Laboratory data

| composition | refractive index, measured |
|---|---|
| PbCuSO4(OH)2 (at 589 nm, linarite, middle principal value) | 1.838 |
| LiF (at 2000 nm, 298 K) | 1.38 |
| Na0.6K0.4Cl (at 589 nm) | 1.519 |
| Fe2TiO5 (at 670.8 nm, pseudobrookite, natural mineral, middle principal value) | 2.39 |
| ZnTe (at 590 nm) | 3.1 |
| Zr(NO3)4(H2O)5 (at 589 nm, triclinic, greatest principal value) | 1.61 |
| TiO2 (I41/amd, at 579 nm, anatase, along c, 298 K) | 2.4939 |
| CaAl2Si4O12(H2O)6 (at 589 nm, chabazite) | 1.482 |